Measured properties

compound	Néel temperature (measured) [K]
Dy (paramagnetic to spiral antiferromagnetic)	180
DyNiO3 (perovskite)	154
Ni(OH)2	28
LaVO3	137
Er0.50Ho0.50	104
Fe3Si4O10(OH)2 (minnesotaite, 2:1 layer silicate)	28
NaFe3(SO4)2(OH)6 (jarosite)	62
V0.4Cr1.6O3 (approximate)	273
CoCl2 (heat capacity anomaly peak)	25
La0.5Ca0.5Mn0.99Fe0.01O3 (1% Fe-57 doped, zero field)	139
CeB2C2	7
Cs3C60 (A15)	46
Er0.6Dy0.4 (basal plane helix)	127
CeCu2Si2 (non-superconducting crystal from stoichiometric melt, broadened transition)	3.5
CoTiO3 (polycrystal)	38
BiCr0.7Ga0.3O3 (C2/c)	63